## AgCl (293 K)
Measured results
elastic constant C11: 60.1 GPa

## Pb (Fm-3m, fcc, 80 K)
Measured results
elastic constant C11: 54.29 GPa

## LiTaO3 (R3c, trigonal)
Measured results
elastic constant C11: 233 GPa

## Li (195 K)
Measured results
elastic constant C11: 13.45 GPa

## Pb (296 K)
Measured results
elastic constant C11: 49.66 GPa

## AlSb (cubic)
Measured results
elastic constant C11: 87.7 GPa

## Ir (294 K)
Measured results
elastic constant C11: 600 GPa

## KCN (cubic, 298 K)
Measured results
elastic constant C11: 19.4 GPa

## GaSb (adiabatic, 298 K)
Measured results
elastic constant C11: 89.7 GPa

## CsI (80 K)
Measured results
elastic constant C11: 26.6 GPa

## LiGaO2 (orthorhombic)
Measured results
elastic constant C11: 140 GPa

## Fe (cubic, 298 K)
Measured results
elastic constant C11: 228.1 GPa

## V (bcc)
Measured results
elastic constant C11: 229 GPa

## Tb (P63/mmc, α, close-packed hexagonal, 300 K)
Measured results
elastic constant C11: 69.24 GPa

## CaMg(CO3)2 (dolomite, 298 K)
Measured results
elastic constant C11: 205 GPa

## NaAlSi3O8 (albite, 298 K)
Measured results
elastic constant C11: 74 GPa

## MgAl2O4 (Fd-3m, spinel, natural crystal, adiabatic, before heat treatment, 723 K)
Measured results
elastic constant C11: 276.3 GPa

## EuB6 (200 K)
Measured results
elastic constant C11: 415 GPa

## GaP (F-43m, zincblende)
Measured results
elastic constant C11: 152 GPa

## Mg3Al2Si3O12 (Ia-3d, pyrope, garnet, 298 K)
Measured results
elastic constant C11: 295 GPa

## Pb (cubic, adiabatic, 298 K)
Measured results
elastic constant C11: 50 GPa

## InAs
Measured results
elastic constant C11: 83 GPa

## CaO (298 K)
Measured results
elastic constant C11: 223 GPa

## KAl3Si3O10(OH)2 (mica, monoclinic)
Measured results
elastic constant C11: 178 GPa

## NaCl (adiabatic, 298 K)
Measured results
elastic constant C11: 48.7 GPa

## PbTe (cubic, 300 K)
Measured results
elastic constant C11: 104 GPa